When FeO(OH) (at 589 nm, goethite, greatest principal value) is measured, the refractive index is 2.5.
Researchers measured Co(UO2)2(AsO4)2(H2O)8 (P4/nmm, at 589 nm, meta-kirchheimerite, along c) and found that its refractive index is 1.6.
When Mn3(AsO3)2 (at 589 nm, armangite, in the basal plane) is measured, the refractive index is 2.
Researchers measured BaAl2Si2O8 (at 589 nm, celsian, middle principal value) and found that its refractive index is 1.6.